Measured properties

Experiments find that LiH (98% pure, in hydrogen, 773 K) has a thermal conductivity of 3.6 W/(m K).
Experiment gives SiC (ceramic, 373 K) a thermal conductivity of 40 W/(m K).
Experiments find that C (graphite, pyrolytic graphite, in the basal plane, 1000 K) has a thermal conductivity of 534 W/(m K).
Experiment gives Mn (1000 K) a thermal conductivity of 14 W/(m K).
Experiment gives MnAs (298 K) a thermal conductivity of 2 W/(m K).
Experiments find that Ag (298 K) has a thermal conductivity of 400 W/(m K).
Experiment gives NaBr (polycrystal, pressed at 8,000 atm, 273 K) a thermal conductivity of 2.5 W/(m K).
Experiments find that Ba8Ga16.6Sn29.4 (clathrate-VIII, p-type, 150 K) has a thermal conductivity of 1 W/(m K).